Values from experiment

In the laboratory, S shows a cohesive energy of 65.75 kcal/mol.
According to lab measurements, Ni (heat of vaporization to atoms) has a cohesive energy of 101.6 kcal/mol.
In the laboratory, Co (enthalpy of atomization at 298 K, 298 K) shows a cohesive energy of 102.4 kcal/mol.
In the laboratory, Be (sublimation enthalpy at 298 K, 298 K) shows a cohesive energy of 80 kcal/mol.